ZnTe (self-diffusion, Zn pressure 0.10 atm, for Zn, 1033 to 1133 K) | measured | diffusion prefactor D0 2.34 cm²/s
Cu0.995Sb0.005 (polycrystal, for Cu, 1005 to 1145 K) | measured | diffusion prefactor D0 0.6 cm²/s
PbTe (Fm-3m, rock-salt, for Sb, 773 to 1073 K) | measured | diffusion prefactor D0 0.049 cm²/s
Si (vacancy-limited, interstitial-substitutional mechanism, for Au) | measured | diffusion prefactor D0 11500 cm²/s
U (gamma, for Cr, 1070 to 1310 K) | measured | diffusion prefactor D0 0.0055 cm²/s
PbSe (slow diffusion flux, for Na) | measured | diffusion prefactor D0 15 cm²/s
Fe0.1Ti0.9 (polycrystal, for Nb, 1123 to 1473 K) | measured | diffusion prefactor D0 0.029 cm²/s
InP (for Cd) | measured | diffusion prefactor D0 1.8 cm²/s
Nb (dilute, for Co, 1823 to 2273 K) | measured | diffusion prefactor D0 0.74 cm²/s
Fe (0.1-1.0 wt% C, welded carbon steel couple, for C, 1023 to 1523 K) | measured | diffusion prefactor D0 0.12 cm²/s
Fe0.75V0.25 (Im-3m, alpha, chemical interdiffusion, for V, 1223 to 1523 K) | measured | diffusion prefactor D0 0.63 cm²/s
Fe (applied at 1000 C, for C) | measured | diffusion prefactor D0 0.2 cm²/s
GaAs (doubly positive defect term (D++), p-type dopant, for Zn) | measured | diffusion prefactor D0 0.6 cm²/s
Co89Zr11 (amorphous, for Co) | measured | diffusion prefactor D0 0.008 cm²/s
Fe (γ, for Cr) | measured | diffusion prefactor D0 0.22 cm²/s
Fe0.851Ni0.149 (polycrystal, for Fe, 1258 to 1578 K) | measured | diffusion prefactor D0 2.13 cm²/s
Tl (P63/mmc, hcp, for Au, along c) | measured | diffusion prefactor D0 2e-05 cm²/s
K0.94Na0.06AlSi3O8 (orthoclase, for Rb) | measured | diffusion prefactor D0 100 cm²/s
Ag (tracer, trace amounts, for Sb, 742 to 1215 K) | measured | diffusion prefactor D0 0.169 cm²/s
Fe (polycrystal, α, paramagnetic, for Fe, 1067 to 1169 K) | measured | diffusion prefactor D0 121 cm²/s
Ag (for O, 1023 to 1223 K) | measured | diffusion prefactor D0 0.0049 cm²/s
Cr0.236Ni0.764 (polycrystal, for Ni, 1223 to 1473 K) | measured | diffusion prefactor D0 2.95 cm²/s
SiO2 (amorphous, chemisorbed water, during sorption, for H2O, 873 to 1473 K) | measured | diffusion prefactor D0 1e-06 cm²/s
InSb (high Zn concentration, Q 2.61 eV, for Zn) | measured | diffusion prefactor D0 6.3e+08 cm²/s
Fe3O4 (magnetite, for O) | measured | diffusion prefactor D0 2.7e-05 cm²/s
Si (intrinsic diffusion conditions, for As) | measured | diffusion prefactor D0 0.32 cm²/s
Zn0.996Cu0.004 (for Zn, in the basal plane) | measured | diffusion prefactor D0 3.4 cm²/s
Zn (for Cu, 611 to 688 K) | measured | diffusion prefactor D0 2 cm²/s
Pd (alpha-phase Pd-D, mean of several studies, for D) | measured | diffusion prefactor D0 0.00259 cm²/s
Fe (δ, for C) | measured | diffusion prefactor D0 0.0127 cm²/s
Cu (for Fe, 973 to 1348 K) | measured | diffusion prefactor D0 1.4 cm²/s
W (bcc, self-diffusion, for W) | measured | diffusion prefactor D0 1.88 cm²/s